Laboratory data

LiTaO3 | measured | band gap 4.7 eV
CuPbAsS3 (295 K) | measured | band gap 1.33 eV
In2S3 (Fd-3m, cubic, approximate) | measured | band gap 2.0 eV
Al0.37Ga0.63As | measured | band gap 1.92 eV
GeSbBiTe4 (trigonal) | measured | band gap 0.2 eV
CuIn5S8 (film, quantum efficiency cutoff) | measured | band gap 1.31 eV
SiC (P63mc, 6H, indirect, 300 K) | measured | band gap 3.03 eV
GaAs (F-43m, zincblende, 300 K) | measured | band gap 1.4 eV
LiCl (Fm-3m, NaCl structure) | measured | band gap 9.3 eV
Si0.55N0.45 (amorphous, film, plasma-deposited from SiH4 and NH3) | measured | band gap 2.7 eV
AlP (F-43m, zincblende, indirect, 6 K) | measured | band gap 2.53 eV
SiC (6H, at low temperature) | measured | band gap 3.02 eV